In the laboratory, Sr2NiTeO6 (nanocrystalline sample) shows a Curie-Weiss temperature of -210 K.